Measured properties

KMnO4 (barite type) by measurement -> unit cell a = 9.11 Å, b = 5.72 Å, c = 7.42 Å
Ru2Ge3 (orthorhombic, Pnca setting) by measurement -> unit cell a = 5.72 Å, b = 11.44 Å, c = 9.24 Å
CaScAlSiO6 (davisite) by measurement -> unit cell a = 9.88 Å, b = 8.99 Å, c = 5.45 Å
LaAlO3 (pseudocubic cell) by measurement -> unit cell a = 3.79 Å
MnO2 (nsutite (γ)) by measurement -> unit cell a = 4.45 Å, b = 9.3 Å, c = 2.85 Å
GaAs (F-43m, sphalerite, 298 K) by measurement -> unit cell a = 5.65 Å
Ni4W (I4/m, tetragonal b.c., ordered) by measurement -> unit cell a = 5.73 Å, c = 3.55 Å
YBa2Cu3O6 (P4/mmm, ceramic, tetragonal, 298 K) by measurement -> unit cell a = 3.85 Å, c = 11.8 Å